As measured, Ge (relatively pure sample, 300 K) is found to have a hole mobility of 1800 cm²/(V s).

As measured, SiC (P63mc, film, 2e+15 carriers per cm³, 4H, p-type, Al-doped epilayer) is found to have a hole mobility of 115 cm²/(V s).

As measured, GaSb (F-43m, 1e+17 carriers per cm³, zincblende, 300 K) is found to have a hole mobility of 880 cm²/(V s).

Se (P21/c, α-monoclinic, shallow-trap controlled, drift, 298 K) was studied experimentally, and its hole mobility equals 0.2 cm²/(V s).

As measured, Ge (298 K) is found to have a hole mobility of 1800 cm²/(V s).

As measured, C (Fd-3m, film, 2.3e+15 carriers per cm³, diamond, B-doped polycrystalline CVD film, Hall) is found to have a hole mobility of 32 cm²/(V s).

As measured, CdTe (film, p-type, heavily As-doped epitaxial layer, Hall, 290 K) is found to have a hole mobility of 74 cm²/(V s).

GaP (298 K) was studied experimentally, and its hole mobility equals 140 cm²/(V s).

As measured, PbS (maximum value, Hall, 300 K) is found to have a hole mobility of 620 cm²/(V s).

In0.53Ga0.47As (film, 4e+18 carriers per cm³, p-type, acceptor-implanted and annealed layer, approximate typical value) was studied experimentally, and its hole mobility equals 280 cm²/(V s).

As measured, PtSb2 (p-type, Hall, 77 K) is found to have a hole mobility of 1770 cm²/(V s).

InP (p-type, acceptor density 1e17 cm-3, 300 K) was studied experimentally, and its hole mobility equals 150 cm²/(V s).

As measured, Si (approximate, at doping concentration 1e19 cm-3, 300 K) is found to have a hole mobility of 50 cm²/(V s).

As measured, GaN (film, p-type, Mg-doped, MBE-grown) is found to have a hole mobility of 41 cm²/(V s).

As measured, InP (1.2e+18 carriers per cm³, p-type, Zn-doped, 300 K) is found to have a hole mobility of 79 cm²/(V s).

As measured, GaP (p-type layer, Mg-implanted 2e15 cm-2 at 150 keV, annealed 900 C, Hall, 298 K) is found to have a hole mobility of 35 cm²/(V s).

GaAs (impurity concentration 1e14 cm-3, 300 K) was studied experimentally, and its hole mobility equals 380 cm²/(V s).

As measured, Si (doping 1e16 cm-3, 300 K) is found to have a hole mobility of 410 cm²/(V s).

As measured, GdB66 (1.5e+15 carriers per cm³, Hall, 300 K) is found to have a hole mobility of 15 cm²/(V s).

C (diamond, Hall, 300 K) was studied experimentally, and its hole mobility equals 1650 cm²/(V s).

As measured, Si (amorphous, film, hydrogenated a-Si:H, boron-doped, Hall) is found to have a hole mobility of 0.03 cm²/(V s).

As measured, AlSb (F-43m, cubic ZnS, heavy holes, 300 K) is found to have a hole mobility of 420 cm²/(V s).

As measured, ZnO (film, 7.3e+17 carriers per cm³, p-type, As-doped by diffusion from GaAs substrate) is found to have a hole mobility of 1.2 cm²/(V s).

As measured, ZnSe (film, 2.2e+17 carriers per cm³, p-type, N-doped, Hall, 293 K) is found to have a hole mobility of 34 cm²/(V s).